K (enthalpy of atomisation at 298 K, 298 K) by measurement -> cohesive energy 88.9 kJ/mol